Experimental results

Experiments find that Be13U (293 K) has a linear thermal expansion coefficient of 13.1 10⁻⁶/K.
Experiment gives LaCr0.9Mg0.1O3 (ceramic, 1273 K) a linear thermal expansion coefficient of 9.5 10⁻⁶/K.
Experiment gives CaF2 (293 K) a linear thermal expansion coefficient of 19.5 10⁻⁶/K.
Experiment gives Dy2O3 (Ia-3, C-type rare earth, approximate, common value for several rare-earth oxides, 933 to 1803 K) a linear thermal expansion coefficient of 9.4 10⁻⁶/K.